Measured properties

formula	ferroelectric Curie temperature (measured) [°C]
Bi4Ti3O12 (Aurivillius, approximate)	672